Values from experiment

ThO2 (423 K) | experimental | thermal conductivity 9.5 W/(m K)
Si0.9Ge0.1 (film, approximate value, thin film, 323 K) | experimental | thermal conductivity 10 W/(m K)
CaO (ceramic, 8.75% porosity, 300 K) | experimental | thermal conductivity 17 W/(m K)
(Dy0.2Ho0.2Er0.2Y0.2Yb0.2)3NbO7 (ceramic, defect fluorite, 298 K) | experimental | thermal conductivity 0.72 W/(m K)
SrZrO3 (ceramic, 1273 K) | experimental | thermal conductivity 2.1 W/(m K)
Bi (at STP) | experimental | thermal conductivity 8.4 W/(m K)
Cu (773 K) | experimental | thermal conductivity 380 W/(m K)
GaP (p-type, Hall constant 75 cm3/C at 300 K, 80 K) | experimental | thermal conductivity 450 W/(m K)
Zn (polycrystal, hexagonal, 298 K) | experimental | thermal conductivity 113 W/(m K)
TiC (293 K) | experimental | thermal conductivity 24 W/(m K)
Si (p-type, Au-doped, 194 K) | experimental | thermal conductivity 250 W/(m K)
As2S3 (amorphous, 298 K) | experimental | thermal conductivity 0.17 W/(m K)
TiC0.99 (ceramic, 2.9% porosity, 1700 K) | experimental | thermal conductivity 44 W/(m K)
Os | experimental | thermal conductivity 80 W/(m K)
TiC0.96 (298 K) | experimental | thermal conductivity 14 W/(m K)
Mo (103 K) | experimental | thermal conductivity 175 W/(m K)
C (graphite, pyrolytic, along c, 1300 K) | experimental | thermal conductivity 1.9 W/(m K)
GeTe (cubic, 750 K) | experimental | thermal conductivity 3.2 W/(m K)
Ag (fcc, 298 K) | experimental | thermal conductivity 407 W/(m K)
ZrN | experimental | thermal conductivity 14 W/(m K)
SiO2 (amorphous, fused silica, 73 K) | experimental | thermal conductivity 0.52 W/(m K)
K1.25Pb3.5Bi7.25Se15 (polycrystal, approximate value, ingot, 298 K) | experimental | thermal conductivity 1.5 W/(m K)
CaCO3 (calcite, in the basal plane, 273 K) | experimental | thermal conductivity 4.6 W/(m K)
BiSbTe1.5Se1.5 (nanostructured bulk, total conductivity, 523 K) | experimental | thermal conductivity 0.67 W/(m K)